Measured properties

## NiTe (288 to 373 K)
Experimental results
heat capacity: 52.2 J/(mol K)

## WC (α, 298.15 K)
Experimental results
heat capacity: 35.1 J/(mol K)

## Se (α-Se, 298 K)
Experimental results
heat capacity: 25.04 J/(mol K)

## WC (298 K)
Experimental results
heat capacity: 35.7 J/(mol K)